When InP (with In0.53Ga0.47As, 298 K) is measured, the size of the conduction band offset is 0.23 eV. Researchers measured Al2O3 (film, ALD Al2O3, with GaN) and found that its size of the conduction band offset is 2.2 eV. Researchers measured GaP ((110) face, amorphous Ge on GaP(110), with Ge, GaP's edge is higher) and found that its size of the conduction band offset is 0.77 eV. Researchers measured In0.53Ga0.47As (n-N isotype heterojunction, with InP, 88 K) and found that its size of the conduction band offset is 0.21 eV. When In0.53Ga0.47As (with In0.52Al0.48As) is measured, the size of the conduction band offset is 0.553 eV. When HfO2 (film, with Si, HfO2's edge is higher) is measured, the size of the conduction band offset is 2 eV. Researchers measured Ga2O3 (amorphous, amorphous Ga2O3, by PLD, with Si, Ga2O3's edge is higher) and found that its size of the conduction band offset is 0.2 eV. When ZrO2 ((001) face, face is that of the Si substrate, with Si) is measured, the size of the conduction band offset is 1.98 eV. When Al0.48In0.52As (lattice-matched to InP, with Ga0.47In0.53As, Al0.48In0.52As's edge is higher) is measured, the size of the conduction band offset is 0.52 eV. Researchers measured Al0.22Ga0.78As (with GaAs) and found that its size of the conduction band offset is 0.16 eV. When InP (with CdS, InP's edge is higher) is measured, the size of the conduction band offset is 0.56 eV. When Si (amorphous, film, hydrogenated intrinsic a-Si:H on n-type crystalline Si, with Si) is measured, the size of the conduction band offset is 0.14 eV. Researchers measured In0.52Al0.48As (near 0 K, type II, with InP, In0.52Al0.48As's edge is higher) and found that its size of the conduction band offset is 0.252 eV. Researchers measured GaAs (p+-GaAs on n-4H-SiC, surface-activated bonding, annealed at 200 °C, with SiC, 298 K) and found that its size of the conduction band offset is 0.17 eV. Researchers measured InP (with In0.53Ga0.47As, InP's edge is higher, 298 K) and found that its size of the conduction band offset is 0.23 eV. When GaAs (with Ga0.51In0.49P, Ga0.51In0.49P's edge is higher) is measured, the size of the conduction band offset is 0.198 eV.